Laboratory data

Task: give the experimental result for CdS (0 K).
Answer: electron mass 0.2 m_e

Task: give the experimental result for HgSe (1e+20 carriers per cm³, cyclotron mass, low temperature).
Answer: electron mass 0.1 m_e

Q: What electron mass has been measured for KI (polaron mass, low temperature)?
A: 0.536 m_e.

Q: What electron mass has been measured for InSb?
A: 0.0136 m_e.

Task: give the experimental result for PbS (n-type, cyclotron mass, isotropic Fermi surface section, carriers of order 1e18 cm-3, preliminary).
Answer: electron mass 0.14 m_e

Task: give the experimental result for SnSe2 (P-3m1, trigonal).
Answer: electron mass 0.4 m_e

Q: What electron mass has been measured for Ba7.77Al15.16Si31.07 (clathrate, density-of-states, single parabolic band analysis, 298 K)?
A: 2.3 m_e.

Q: What electron mass has been measured for ZnO (polaron mass, nearly isotropic)?
A: 0.29 m_e.

Q: What electron mass has been measured for ZnS (300 K)?
A: 0.34 m_e.

Task: give the experimental result for In0.52Al0.48As (300 K).
Answer: electron mass 0.075 m_e

Q: What electron mass has been measured for SiC (P63mc, 6H, in the basal plane)?
A: 0.43 m_e.

Q: What electron mass has been measured for GaAs (mean effective mass, 300 K)?
A: 0.067 m_e.

Q: What electron mass has been measured for AlSb (X valley, longitudinal, 298 K)?
A: 1 m_e.

Q: What electron mass has been measured for Mg2Si0.2Sn0.8 (1.8e+20 carriers per cm³, density-of-states, from Sommerfeld coefficient, Sb-doped (y = 0.015))?
A: 1.26 m_e.

Q: What electron mass has been measured for SiC (4H, along c, 300 K)?
A: 0.33 m_e.

Q: What electron mass has been measured for PbTe (Fm-3m, rock salt, longitudinal, 77 K)?
A: 0.22 m_e.

Q: What electron mass has been measured for Ge (4.4e+19 carriers per cm³, conductivity (optical) mass from free-carrier susceptibility, heavily doped n-type)?
A: 0.24 m_e.

Q: What electron mass has been measured for Ge (approximate, transverse, 298 K)?
A: 0.0815 m_e.

Q: What electron mass has been measured for SiC (4H, average perpendicular to c, in the basal plane, 300 K)?
A: 0.42 m_e.

Q: What electron mass has been measured for InSb (F-43m, zinc blende, 300 K)?
A: 0.0145 m_e.

Q: What electron mass has been measured for GaSb (film, band edge, Te-doped n-type, nonparabolicity corrected)?
A: 0.04 m_e.

Q: What electron mass has been measured for Si?
A: 1.08 m_e.

Q: What electron mass has been measured for HgTe (F-43m, zincblende, 77 K)?
A: 0.029 m_e.

Q: What electron mass has been measured for ZnO (mean value)?
A: 0.27 m_e.